Laboratory data

According to lab measurements, MoN (Fm-3m, film, B1 (rock-salt), sputtered film) has a unit cell of a = 4.22 Å.

In the laboratory, Sc3InN (cubic) shows a unit cell of a = 4.448 Å.

In the laboratory, Mo0.61C0.39 (η, hexagonal, nominal composition) shows a unit cell of a = 3.01 Å, c = 14.62 Å.

In the laboratory, Pb25.7Sn8.3Mn3.4Sb6.4S56.2 (ramosite, pseudo-hexagonal subcell, monoclinic) shows a unit cell of a = 6.23 Å, b = 3.69 Å, c = 17.59 Å.

In the laboratory, GdCr3S6 (orthorhombic) shows a unit cell of a = 12.81 Å.

According to lab measurements, Mo4P3 (Mo4P3 type) has a unit cell of b = 3.16 Å, c = 20.44 Å.

According to lab measurements, MoF6 (orthorhombic, below -9.6 C) has a unit cell of a = 9.61 Å, b = 8.75 Å, c = 5.07 Å.

According to lab measurements, Al2O3 (α (sapphire)) has a unit cell of a = 4.758 Å, c = 12.991 Å.

In the laboratory, Na4Sn3S8 (monoclinic) shows a unit cell of a = 11.247 Å, b = 7.337 Å, c = 17.621 Å.

In the laboratory, Cu2Ge0.75Sn0.25Se3 (I-42d, chalcopyrite) shows a unit cell of a = 5.6 Å, c = 11.08 Å.

In the laboratory, Hg0.8V0.2Ba2Ca2Cu3O8.3 (1223, nominal composition) shows a unit cell of a = 3.863 Å, c = 15.652 Å.

According to lab measurements, Ni3Sn4 has a unit cell of b = 4.061 Å.